Reported measurements

- CoAs3 (Im-3, cubic): unit cell (experimental) a = 8.18 Å
- Pt(NH3)4PtCl4 (P4/mnc, Magnus green salt, tetragonal): unit cell (experimental) a = 9.03 Å, c = 6.49 Å
- HoB2 (P6/mmm, AlB2 type): unit cell (experimental) c = 3.81 Å
- Lu (P63/mmc, powder, hcp, 293 K): unit cell (experimental) c = 5.56 Å
- Nb2O5 (T, orthorhombic): unit cell (experimental) b = 3.66 Å
- Mg(NH3)6Br2 (J1_1 (K2PtCl6 type)): unit cell (experimental) a = 10.49 Å
- Si3N4 (α, hexagonal): unit cell (experimental) a = 7.8 Å
- K (Im-3m, bcc): unit cell (experimental) a = 5.2 Å
- Ga4Pr9 (I4/m, Ga4Sm9 type): unit cell (experimental) a = 12.01 Å, c = 5.18 Å
- Fe4N (γ' (L'1)): unit cell (experimental) a = 3.8 Å
- Eu5Pb3 (I4/mcm, powder, W5Si3 type): unit cell (experimental) a = 13.18 Å, c = 6.21 Å
- LaB6 (bulk): unit cell (experimental) a = 4.15 Å
- TeO2 (γ, orthorhombic, crystallised from pure TeO2 glass): unit cell (experimental) c = 4.3 Å
- Ti (Im-3m, β (bcc), 1200 K): unit cell (experimental) a = 3.33 Å
- Eu5In2Sb6 (orthorhombic): unit cell (experimental) a = 12.51 Å, b = 14.58 Å, c = 4.62 Å
- HgAl2Se4 (I-4, defect chalcopyrite, 298 K): unit cell (experimental) a = 5.71 Å, c = 10.74 Å
- UGaPt (P-62m, Fe2P type): unit cell (experimental) c = 4.07 Å
- CrN (fcc): unit cell (experimental) a = 4.15 Å
- ZrH2 (tetragonal (fct), face-centred tetragonal cell, 294 K): unit cell (experimental) a = 4.97 Å, c = 4.45 Å
- Nd2(SO4)3(H2O)8 (298 K): unit cell (experimental) b = 6.8 Å
- Ca6GaN5 (P63/mcm): unit cell (experimental) a = 6.28 Å, c = 12.2 Å
- CaFe6(SiO4)2(PO4)2 (R-3m, harrisonite): unit cell (experimental) a = 6.25 Å, c = 26.8 Å
- Lu2GeO5 (monoclinic, unique axis c setting): unit cell (experimental) a = 14.76 Å, b = 10.41 Å, c = 6.77 Å
- ThOS (tetragonal): unit cell (experimental) a = 3.96 Å, c = 6.75 Å
- LaSb (Fm-3m, NaCl type): unit cell (experimental) a = 6.47 Å
- ZnSO4(H2O)1 (monoclinic): unit cell (experimental) a = 7.51 Å, b = 7.59 Å, c = 6.94 Å
- NbAl3 (I4/mmm, D0_22, enlarged cell, a is sqrt2 times conventional): unit cell (experimental) a = 5.44 Å
- GdPb2BiS5 (orthorhombic): unit cell (experimental) a = 19.1 Å, b = 23.87 Å, c = 4.07 Å
- NaClO3 (P213, 298.2 K): unit cell (experimental) a = 6.58 Å
- HI (high-temperature, face-centred cubic, 130 K): unit cell (experimental) a = 6.25 Å
- Cs2MnSn3Se8 (orthorhombic): unit cell (experimental) a = 7.88 Å, b = 12.7 Å, c = 18.46 Å
- SrVO(SiO3)2 (haradaite): unit cell (experimental) a = 7.06 Å, b = 14.64 Å, c = 5.33 Å